formula, source, formation enthalpy [kJ/mol]
"CaS (Fm-3m, B1, 298 K)", experimental, -478
Mg(ClO4)2(H2O)2, experimental, -1220
Am2O3, experimental, -1690
"Mg5Al2Si3O10(OH)8 (ordered clinochlore, 298 K)", experimental, -8910
SbI3 (298 K), experimental, -100
NbN (298 K), experimental, -238
Be(NO3)2(H2O)4, experimental, -1940
Fe4N (298 K), experimental, -11
"SiO2 (amorphous, glass)", experimental, -903
"Bi2Se3 (R-3m, 298 K)", experimental, -140
AlP, experimental, -160
TaC (298 K), experimental, -145
BaSeO4 (orthorhombic), experimental, -1140
NdSe, experimental, -360
Na2O2 (298 K), experimental, -510
Na2C2O4 (298 K), experimental, -1320
MnBr2 (298 K), experimental, -385
ZrSi, experimental, -155
"P (amorphous, red, relative to white phosphorus, 298 K)", experimental, -7.5
Ni3S2 (298 K), experimental, -216
"K2S5O6(H2O)1.5 (Pbcn, orthorhombic, 298 K)", experimental, -2160
Hg2F2 (298 K), experimental, -485
NH4Br (solid), experimental, -272
MnS2 (298 K), experimental, -224